In (350 K) | measured | thermal conductivity 0.815 W/(cm K)
U0.926Y0.074O2 (ceramic, 95.3% dense, 1103.2 K) | measured | thermal conductivity 0.0322 W/(cm K)
AlN (substrate, rounded guide value) | measured | thermal conductivity 1.75 W/(cm K)
PtP2 (polycrystal, hot-pressed, 300 K) | measured | thermal conductivity 0.26 W/(cm K)
ThO2 (1473 K) | measured | thermal conductivity 0.0318 W/(cm K)
SiO2 (amorphous, fused silica, 373 K) | measured | thermal conductivity 0.016 W/(cm K)
VC (cubic) | measured | thermal conductivity 0.25 W/(cm K)
Os (hcp, 283 to 373 K) | measured | thermal conductivity 0.879 W/(cm K)
Al2O3 (R-3c, ruby, doped with 1.6e19 cm-3 Cr3+, 300 K) | measured | thermal conductivity 0.42 W/(cm K)
Fe (1200 K) | measured | thermal conductivity 0.282 W/(cm K)
W (purity at least 99.9%, 3000 K) | measured | thermal conductivity 0.915 W/(cm K)
W (573 K) | measured | thermal conductivity 1.49 W/(cm K)
Mo (at least 99.9% pure, 6 K) | measured | thermal conductivity 0.876 W/(cm K)
NbC (ceramic, hot-pressed, density about 7.62 g/cm3, 2694.3 K) | measured | thermal conductivity 0.421 W/(cm K)
Al2SiO4F2 (topaz, natural Brazil topaz, some OH may replace F, along c, 357.5 K) | measured | thermal conductivity 0.156 W/(cm K)
C (Fd-3m, diamond, approximate, highest reported value, 300 K) | measured | thermal conductivity 25 W/(cm K)
Ge (solid near melting point) | measured | thermal conductivity 0.174 W/(cm K)
Ge (near-intrinsic, 300 K) | measured | thermal conductivity 0.65 W/(cm K)
Al2O3 (R-3c, corundum, along 36 degrees to c, 100 K) | measured | thermal conductivity 5 W/(cm K)
Al (99.996+% pure, 100 K) | measured | thermal conductivity 3 W/(cm K)
Cr (purity at least 99.9%, 1000 K) | measured | thermal conductivity 0.653 W/(cm K)
MgAl2O4 (fcc, 352 K) | measured | thermal conductivity 0.2 W/(cm K)
SiC (4H, heavily nitrogen-doped n-type substrate, along c, 298 K) | measured | thermal conductivity 3.3 W/(cm K)
Au (purity at least 99.9%, 70 K) | measured | thermal conductivity 3.58 W/(cm K)